Laboratory data

Experiments find that KMg3(AlSi3O10)(OH)2 (phlogopite 1M) has a unit cell of a = 5.31 Å, b = 9.2 Å, c = 10.31 Å.
Experiments find that NbNiSi (Co2Si type) has a unit cell of a = 6.22 Å, b = 3.68 Å, c = 7.09 Å.